Values from experiment

composition & method & electron mass [m_e] \\
\hline
AlAs (transverse) & experiment & 0.22 \\
In2O3 (cubic) & experiment & 0.3 \\
CdTe (band mass, corrected for polaron coupling) & experiment & 0.09 \\
PbSe (band curvature mass of one valley, transverse, 298 K) & experiment & 0.05 \\
CdSe (apparent polaron cyclotron mass, H parallel c, photon energy 10.5 meV, in the basal plane, 21 K) & experiment & 0.13 \\
Ga2O3 (C2/m, β, low and moderate electron concentrations) & experiment & 0.28 \\
Si (X valley, transverse) & experiment & 0.19 \\
GaP (F-43m, zinc blende, conduction band minimum at X) & experiment & 0.35 \\
Ge (Fd-3m, diamond, longitudinal, 4 K) & experiment & 1.6 \\
SiC (P63mc, 4H, density-of-states) & experiment & 0.39 \\
Si (density-of-states, all valleys, 100 K) & experiment & 1.1 \\
InSb (in magnetic field, nonparabolic band) & experiment & 0.015 \\
GaAs (cubic) & experiment & 0.06 \\
InSb (6.4e+17 carriers per cm³, n-type, mass at Fermi level, nonparabolic band; measured at either 77 or 296 K) & experiment & 0.029 \\
HgTe & experiment & 0.03 \\
Ge (L minimum, transverse, 4.2 K) & experiment & 0.082 \\
GaP (F-43m, zincblende, X minimum) & experiment & 0.35 \\
GaAs (rounded to two digits, 298 K) & experiment & 0.063 \\
Ge (longitudinal, 4 K) & experiment & 1.6 \\
CdTe & experiment & 0.096 \\
MoS2 (monolayer, K valley, electron density 1-5e12 cm-2) & experiment & 0.7 \\
GaAs (lower valley, n-type) & experiment & 0.068 \\
Hg0.8Cd0.2Te (77 K) & experiment & 0.007 \\
GaAs (300 K) & experiment & 0.07 \\
PbSe (Fm-3m, NaCl type, type of average not stated; anisotropy 2, 4 K) & experiment & 0.047 \\
GaAs (Gamma valley) & experiment & 0.067 \\
GeBi4Te7 (P-3m1, conductivity mass, strongly degenerate n-type) & experiment & 0.27 \\
InP (deduced from shallow donor 1s-2p transition) & experiment & 0.085 \\
InAs (300 K) & experiment & 0.022 \\
Si (in-plane mass of electrons in MOSFET inversion layer) & experiment & 0.19 \\
SiC (4H, geometric mean of M-Γ and M-K masses, in the basal plane) & experiment & 0.42 \\
InP (F-43m, zincblende, conductivity, 300 K) & experiment & 0.073 \\